composition, source, activation energy of diffusion [kcal/mol]
"Mo0.1U0.9 (γ, interdiffusion, for Mo, 1123 to 1323 K)", measured, 56.8
"Fe (Fm-3m, γ, fully dense, for P, 1553 to 1623 K)", measured, 68.8
"Fe3O4 (for Fe, 1123 to 1348 K)", measured, 84
"Cu0.818Ni0.182 (polycrystal, for Zn, 1068 to 1278 K)", measured, 51.3
"Ni (1 at% Si, for Si)", measured, 61.7
"InSb (F-43m, zinc blende, for Te, 573 to 773 K)", measured, 13.2
"Zn0.986Ag0.014 (for Zn, in the basal plane, 593 to 688 K)", measured, 23.13
"NbC (for C, 1973 to 2473 K)", measured, 88.2
"Nb (polycrystal, for O, 313 to 423 K)", measured, 26.91
"MgO (for Ba, 1273 to 1998 K)", measured, 77.75
"Cr0.615Fe0.385 (for Fe, 1323 to 1423 K)", measured, 80
"Pb (fcc, for Pb, 379 to 597 K)", measured, 27.9
"Au0.98Pt0.02 (chemical interdiffusion, for Pt, 1198 to 1328 K)", measured, 54.6
Cu (for Cu), measured, 47.14
"Fe (α (bcc), for C)", measured, 20.1
Ni0.8209Mn0.1694Ti0.0097 (for Mn), measured, 64.9
"U0.94Mo0.06 (γ, chemical interdiffusion, for Mo, 1123 to 1323 K)", measured, 53
"Co0.0003Ni0.9997 (polycrystal, contains 0.1-0.2% Mg, for Ni, 1423 to 1663 K)", measured, 65.9
"NiCr2O4 (for Cr, 1273 to 1673 K)", measured, 100
"Co0.9974Si0.0026 (for Ni, 1465 to 1570 K)", measured, 60.2
"Hf0.949Zr0.051 (181Hf tracer, for Hf, 2058 to 2431 K)", measured, 43.8
"Pd (infinite D dilution, for D, 213 to 343 K)", measured, 4.75
"Ti (polycrystal, β, high-activation-energy term of two-exponential fit, for Mn, 1203 to 1923 K)", measured, 64.5
"Sn (self-diffusion, atmospheric pressure, for Sn, along a, 433.6 to 499 K)", measured, 25.1
"Zr (polycrystal, β, for Mo, 1173 to 1473 K)", measured, 44.4
"Li (for Ag, 340 to 433 K)", measured, 12.83
"W (for C, 2073 to 2873 K)", measured, 40.4
"Fe (Fm-3m, polycrystal, γ, for P, 1223 to 1473 K)", measured, 43.7
"Ti (polycrystal, beta, low-energy term of two-exponential fit, for Fe, 1173 to 1873 K)", measured, 31.6
"Cu (polycrystal, for Eu, 1023 to 1243 K)", measured, 26.85
"Zr (polycrystal, β, 96.6% purity, for C, 1373 to 1873 K)", measured, 34.2
"Nb (polycrystal, for V, 1898 to 2348 K)", measured, 90